Laboratory data

AlAs (300 K) | measured | electron affinity 3.5 eV
ZnO | measured | electron affinity 4.3 eV
PbTe (Fm-3m, halite) | measured | electron affinity 4.6 eV
Si | measured | electron affinity 4.24 eV
ZnO ((000-1) face, cleaved and annealed to 800 K) | measured | electron affinity 4.19 eV
Kr (solid, 20 K) | measured | electron affinity 0.25 eV
Ge | measured | electron affinity 4.1 eV
ZnO (approximate value) | measured | electron affinity 4.4 eV
InSb (F-43m, zincblende, 298 K) | measured | electron affinity 4.59 eV
TiO2 (P42/mnm, rutile, vacuum-reduced n-type, derived from Au work function 4.9 eV and assumed Richardson constant) | measured | electron affinity 4 eV
CuInSe2 (I-42d, chalcopyrite) | measured | electron affinity 4.15 eV
Xe (solid, band gap minus photoemission threshold) | measured | electron affinity 0.4 eV
Xe (film, solid, lightly doped (<1%) solid; from conduction band minimum relative to vacuum) | measured | electron affinity 0.46 eV
CdTe (approximate value) | measured | electron affinity 4.4 eV
Xe (solid, from V0 = gap minus photoemission threshold) | measured | electron affinity 0.4 eV
CuSbS2 (measured ionisation energy minus 300 K indirect gap) | measured | electron affinity 3.43 eV
GaN (approximate) | measured | electron affinity 4.1 eV
SrO | measured | electron affinity 1 eV
HfO2 | measured | electron affinity 2.2 eV
GaN (n-type, quoted as work function (electron affinity)) | measured | electron affinity 4.1 eV
ZnO (from conduction band level relative to vacuum) | measured | electron affinity 4.1 eV
CdS (P63mc, wurtzite) | measured | electron affinity 4.73 eV
AlSb | measured | electron affinity 3.65 eV
Na2KSb (p-type) | measured | electron affinity 1 eV
GaAs | measured | electron affinity 4.05 eV
SiC (cubic, 300 K) | measured | electron affinity 4 eV
Cs2Te | measured | electron affinity 0.25 eV
SiC (α (hexagonal)) | measured | electron affinity 3.3 eV
CuSbSe2 (film, hydrazine solution-processed film, from valence band edge plus gap) | measured | electron affinity 3.84 eV
SiC (4H) | measured | electron affinity 3.2 eV
TiO2 (film, undoped, plasma-enhanced ALD, from UPS valence band edge plus band gap) | measured | electron affinity 3.9 eV
Cs3Sb (cubic, p-type) | measured | electron affinity 0.45 eV